Experimental results

Experiments find that YBaFe2O5 (charge-ordered, Fe2+ site, approximate value, for Fe) has a hyperfine field of 8 T. Experiments find that FeOOH (β, one of three Fe components, for Fe, 77 K) has a hyperfine field of 46 T. Experiments find that Nd3Fe24.5Cr4.5 (Fe site type 2, for Fe, 4.2 K) has a hyperfine field of 23 T. Experiment gives Fe3O4 (magnetite, octahedral B site, corrosion deposit, for Fe, 298 K) a hyperfine field of 46 T. Experiments find that Fe3O4 (magnetite, Fe2.5+ B site, average field, for Fe, 298 K) has a hyperfine field of 46 T. Experiment gives UO2 (for U, 4.2 K) a hyperfine field of 270 T. Experiments find that TmS (magnetically ordered state, below about 0.3 K, zero applied field, for Tm) has a hyperfine field of 355 T. Experiments find that Au4V (for Au, 4.2 K) has a hyperfine field of 18 T. Experiments find that Gd2Fe14B (8j1 site, for Fe, 298 K) has a hyperfine field of 28 T. Experiment gives FeOOH (lepidocrocite (γ), for Fe, 4.2 K) a hyperfine field of 46 T. Experiment gives Fe3O4 (Fd-3m, magnetite, Fe3+ (tetrahedral) sextet, accessory magnetite in natural chrysotile, for Fe, 298 K) a hyperfine field of 49 T. Experiment gives FeO(OH) (feroxyhite (delta'), sextet S1, for Fe, 4 K) a hyperfine field of 52 T. Experiment gives EuSO4 (for Eu, 0.054 K) a hyperfine field of 32 T. Experiment gives Dy (for Dy, 4.2 K) a hyperfine field of 590 T.